Experimental results

composition & method & heat of adsorption [kJ/mol] \\
\hline
Ru ((0001) face, for N2) & experiment & 31.5 \\
Pd ((100) face, approximate value, for CO) & experiment & 151 \\
Pd (dissociative adsorption, pure palladium, for H2) & experiment & 90 \\
Si (polycrystal, zero coverage limit, for O2, 298 K) & experiment & 870 \\
W (for H2) & experiment & 167 \\
Mo (polycrystal, zero coverage limit, for N2, 298 K) & experiment & 272 \\
FeAsO4 (powder, but-1-ene on oxide catalyst, for C4H8) & experiment & 42.4 \\
Pt ((111) face, approximate value, for H2) & experiment & 75 \\
Ni (for N2) & experiment & 41.9 \\
Nb (film, initial heat, for O2, 300 K) & experiment & 873 \\
Au (for CO) & experiment & 37.7 \\
Fe (polycrystal, zero coverage limit, for C2H4, 298 K) & experiment & 285 \\
Fe ((100) face, beta2 state, occupied first; approximate, for H2) & experiment & 100 \\
ZnO ((0001) face, desorption energy, surface with high defect density, for CO2) & experiment & 43.6 \\
W (polycrystal, polycrystalline wire, for N2) & experiment & 385 \\
W (chemisorption, for H2) & experiment & 192.3 \\